Laboratory data

Q: What diffusion prefactor D0 has been measured for Au0.9Ni0.1 (for Ni, 1153 to 1213 K)?
A: 0.8 cm²/s.

Q: What diffusion prefactor D0 has been measured for NaCl (best fit to diffusion data, for Cl)?
A: 250 cm²/s.

Q: What diffusion prefactor D0 has been measured for Ni (fcc, for T, 670 to 1270 K)?
A: 0.00432 cm²/s.

Q: What diffusion prefactor D0 has been measured for Ge (for Cd, 1033 to 1183 K)?
A: 1.7e+09 cm²/s.

Task: give the experimental result for Ti (β, chemical diffusion, dilute solute, for C, 1613 to 1873 K).
Answer: diffusion prefactor D0 0.006 cm²/s

Task: give the experimental result for Fe0.9968Mo0.0032 (polycrystal, paramagnetic range, for Fe, 953 to 1173 K).
Answer: diffusion prefactor D0 15.5 cm²/s

Task: give the experimental result for Si (low dopant concentration, for Al).
Answer: diffusion prefactor D0 8 cm²/s

Q: What diffusion prefactor D0 has been measured for Al (chemical interdiffusion, 0-0.2 at% Cu, for Cu, 778 to 908 K)?
A: 0.29 cm²/s.

Task: give the experimental result for Ti0.88Al0.12 (β, chemical diffusion, for Al, 1256 to 1523 K).
Answer: diffusion prefactor D0 9e-05 cm²/s

Q: What diffusion prefactor D0 has been measured for Fe (polycrystal, very dilute carbon, near room temperature, for C)?
A: 0.008 cm²/s.

Task: give the experimental result for AgCl (for Cd).
Answer: diffusion prefactor D0 4.1 cm²/s

Q: What diffusion prefactor D0 has been measured for Fe (Im-3m, bcc, for Fe)?
A: 1.39 cm²/s.

Task: give the experimental result for C (graphite, for Ag, in the basal plane, 1023 to 1323 K).
Answer: diffusion prefactor D0 9280 cm²/s

Q: What diffusion prefactor D0 has been measured for U (α, for H, 723 to 923 K)?
A: 0.0195 cm²/s.

Task: give the experimental result for GaAs (for Se, 1273 to 1473 K).
Answer: diffusion prefactor D0 3000 cm²/s

Q: What diffusion prefactor D0 has been measured for Si (extrinsic, As surface concentration above 1e20 cm-3, for As, 973 to 1373 K)?
A: 969 cm²/s.